{"formula": "Cu2ZnGeS4 (orthorhombic wurtz-stannite, calculated from X-ray cell)", "source": "measured", "density [g/cm³]": 4.3}
{"formula": "Au2Hg3 (gold amalgam, isometric)", "source": "measured", "density [g/cm³]": 15}
{"formula": "SF6 (solid)", "source": "measured", "density [g/cm³]": 2.5}
{"formula": "H2O (ice Ih, 153.15 K)", "source": "measured", "density [g/cm³]": 0.93}
{"formula": "Na0.3CrS2(H2O) (schöllhornite, calculated from cell)", "source": "measured", "density [g/cm³]": 2.8}
{"formula": "AsS (realgar)", "source": "measured", "density [g/cm³]": 3.5}
{"formula": "Ta2B", "source": "measured", "density [g/cm³]": 15}
{"formula": "BaSO4 (barite)", "source": "measured", "density [g/cm³]": 4.5}
{"formula": "Bi4(SiO4)3 (I-43d, eulytite, X-ray density)", "source": "measured", "density [g/cm³]": 6.8}
{"formula": "MnS (Fm-3m, alabandite, cubic, 298 K)", "source": "measured", "density [g/cm³]": 4.1}
{"formula": "Ba0.5Sr0.5TiO3 (perovskite, theoretical (fully dense) density)", "source": "measured", "density [g/cm³]": 5.6}
{"formula": "Bi", "source": "measured", "density [g/cm³]": 9.6}
{"formula": "La2Si2O7 (type A (tetragonal))", "source": "measured", "density [g/cm³]": 5.2}
{"formula": "RbAl(SO4)2(H2O)12 (273 K)", "source": "measured", "density [g/cm³]": 1.9}
{"formula": "Pb2(SO4)(SeO4) (olsacherite)", "source": "measured", "density [g/cm³]": 6.7}
{"formula": "PbTe", "source": "measured", "density [g/cm³]": 8.2}
{"formula": "Tc", "source": "measured", "density [g/cm³]": 11}
{"formula": "Th(SO4)2(H2O)9 (monoclinic)", "source": "measured", "density [g/cm³]": 2.8}
{"formula": "Bi2S3 (Pnma, Sb2S3 type)", "source": "measured", "density [g/cm³]": 6.8}
{"formula": "Gd3Fe5O12 (Ia-3d, powder, garnet, X-ray density, glycine/nitrate ratio 0.75)", "source": "measured", "density [g/cm³]": 6.5}
{"formula": "Ni8Hg3S9 (C2/m, donharrisite, calculated from X-ray cell)", "source": "measured", "density [g/cm³]": 5.2}
{"formula": "Al2SiO5 (Pnnm, andalusite, specific gravity)", "source": "measured", "density [g/cm³]": 3.2}
{"formula": "Ba2SiTe4 (monoclinic, calculated from lattice parameters)", "source": "measured", "density [g/cm³]": 5.2}
{"formula": "Cu (hammered, 273 K)", "source": "measured", "density [g/cm³]": 8.9}